Q: What static permittivity has been measured for (Ta2O5)0.92(TiO2)0.08 (298 K)?
A: 126.

Task: give the experimental result for Bi3TiNbO9 (298 K).
Answer: static permittivity 100

Task: give the experimental result for TiO2 (tetragonal, at 1 MHz).
Answer: static permittivity 100

Task: give the experimental result for Pb0.45Ca0.55Fe0.5Nb0.5O3 (ceramic, perovskite, microwave frequency).
Answer: static permittivity 91

Q: What static permittivity has been measured for S (orthorhombic, at 75 cm wavelength, along c)?
A: 4.66.

Q: What static permittivity has been measured for KAl3Si3O10(OH)2 (muscovite)?
A: 9.

Q: What static permittivity has been measured for La0.3Sr0.7Mg0.15Ti0.85O3 (ceramic, at 5.41 GHz)?
A: 68.3.

Q: What static permittivity has been measured for Ti0.77Cu0.0767Nb0.1533O2 (ceramic, microwave, with 2 wt% B2O3 sintering aid)?
A: 95.7.

Task: give the experimental result for BaTiO3 (small AC field, approximate, along c, 298 K).
Answer: static permittivity 160

Task: give the experimental result for SbSI (along polar axis, constant stress, approximate, along c, 273 K).
Answer: static permittivity 2000

Q: What static permittivity has been measured for Ba0.9Bi0.1Zn0.05Zr0.05Ti0.9O3 (ceramic)?
A: 2550.

Q: What static permittivity has been measured for Ca4.35Mg0.65Nb2TiO12 (ceramic, at microwave frequency (about 4 GHz))?
A: 41.

Task: give the experimental result for CdS (greenockite, unclamped, along c).
Answer: static permittivity 10.2

Q: What static permittivity has been measured for Nb2O5 (film, reactively sputtered, at 1 kHz, 298 K)?
A: 39.

Q: What static permittivity has been measured for Ta2O5 (film, sputtered, before oxygen anneal, interfacial layer excluded)?
A: 25.

Task: give the experimental result for Cr2O3.
Answer: static permittivity 11.8

Task: give the experimental result for MgO (Fm-3m, periclase, at 100 Hz to 100 MHz, 298 K).
Answer: static permittivity 9.7

Task: give the experimental result for BaY0.5Ta0.5O3 (ceramic, microwave frequency).
Answer: static permittivity 33

Task: give the experimental result for Ba4.5Sm9Ti18O54 (ceramic, microwave frequency).
Answer: static permittivity 78.91

Q: What static permittivity has been measured for Hf0.5Zr0.5O2 (film, at 100 kHz, 12 nm ALD ferroelectric film between TiN electrodes, annealed at 500 °C, from butterfly-shaped voltage sweep)?
A: 33.66.

Q: What static permittivity has been measured for Ge (at 9200 MHz, 300 K)?
A: 16.2.

Task: give the experimental result for S.
Answer: static permittivity 3.4

Q: What static permittivity has been measured for TbFeO3 (orthoferrite, at 322 GHz, along c, 300 K)?
A: 26.

Q: What static permittivity has been measured for PbMg0.125Nb0.25Ti0.375Zr0.25O3 (ceramic, perovskite, eps33 at constant stress, along poling axis, small MnO2 and NiO additions)?
A: 1300.

Q: What static permittivity has been measured for KAlSi3O8 (adularia, along b)?
A: 5.5.

Q: What static permittivity has been measured for ZnSe (F-43m, zincblende)?
A: 8.66.

Q: What static permittivity has been measured for PbZr0.55Ti0.45O3 (film, rhombohedral perovskite, [100]-oriented film, 600 nm thick, along [100])?
A: 1040.

Task: give the experimental result for LiNbO3 (R3c, unclamped, congruent composition, in the basal plane, 298 K).
Answer: static permittivity 84.6

Q: What static permittivity has been measured for CsBr?
A: 6.51.

Q: What static permittivity has been measured for AlN (ceramic)?
A: 9.14.

Q: What static permittivity has been measured for CaSiO3 (wollastonite, at 10 kHz)?
A: 6.

Task: give the experimental result for Al2O3 (at 0.1 GHz).
Answer: static permittivity 9